## ZnS (cubic, 298 K)
Lab-measured results
heat capacity: 47.2 J/(mol K)

## Fe (298 K)
Lab-measured results
heat capacity: 25.64 J/(mol K)

## TiCl3 (298.15 K)
Lab-measured results
heat capacity: 97.1 J/(mol K)

## Mn3C (298 K)
Lab-measured results
heat capacity: 93.51 J/(mol K)

## NiO (298.15 K)
Lab-measured results
heat capacity: 44.59 J/(mol K)

## Na0.68Ca0.66Al1.99Si3.01O10(H2O)2.647 (mesolite, 298.15 K)
Lab-measured results
heat capacity: 371 J/(mol K)

## Na2SiO3 (Cmc21, orthorhombic, 298 K)
Lab-measured results
heat capacity: 111.8 J/(mol K)

## NaCl (298 K)
Lab-measured results
heat capacity: 50.51 J/(mol K)

## Na2S2O3(H2O)5
Lab-measured results
heat capacity: 367 J/(mol K)

## TaC0.96 (disordered state, 298.16 K)
Lab-measured results
heat capacity: 36.56 J/(mol K)

## CdS (298 K)
Lab-measured results
heat capacity: 47.3 J/(mol K)

## In (mean over range, 273 to 373 K)
Lab-measured results
heat capacity: 27.9 J/(mol K)

## Fe (298 K)
Lab-measured results
heat capacity: 25.589 J/(mol K)

## W (Im-3m, bcc, 293 K)
Lab-measured results
heat capacity: 26.18 J/(mol K)

## Nd (273 to 373 K)
Lab-measured results
heat capacity: 27.1 J/(mol K)

## Ni (polycrystal, electroformed, 99.8% pure, 273 to 373 K)
Lab-measured results
heat capacity: 27 J/(mol K)